Laboratory data

Researchers measured C (graphite) and found that its unit cell is a = 2.46 Å, c = 6.74 Å. When Be2SiO4 (R-3, phenakite) is measured, the unit cell is a = 12.44 Å, c = 8.23 Å. When NiSe (P63/mmc, sederholmite, nickeline type) is measured, the unit cell is a = 3.65 Å, c = 5.34 Å. When C27TaCl5 (stage 3 graphite intercalation compound, c-axis identity period (layer repeat)) is measured, the unit cell is c = 16.19 Å. When NiSb2 (marcasite type (C18), Sb-rich, NiSb2+x with x = 0.1-0.2, probably Ni vacancies) is measured, the unit cell is a = 5.18 Å, b = 6.31 Å, c = 3.84 Å. When PrSi2 (I41/amd, ThSi2 type) is measured, the unit cell is a = 4.15 Å, c = 13.67 Å. When Mg0.615Al0.385 (I-43m, A12 (γ)) is measured, the unit cell is a = 10.57 Å. Researchers measured V3Ga and found that its unit cell is a = 4.83 Å.